Experimental results

Y3Ga5O12 | measured | elastic constant C44 90.4 GPa
Mg (hexagonal close-packed, shear modulus in slip system, equal to 1/s44) | measured | elastic constant C44 16.67 GPa
Pb (cubic, 298 K) | measured | elastic constant C44 14.8 GPa
Cr (Im-3m, bcc, 298 K) | measured | elastic constant C44 100.8 GPa